{"formula": "YAl2Si2 (P-3m1, polycrystal, CaAl2Si2 type, trace of Al impurity, calorimetric)", "source": "measured", "Debye temperature [K]": 390}
{"formula": "Ba8Al16Ge30 (clathrate, resistivity)", "source": "measured", "Debye temperature [K]": 380}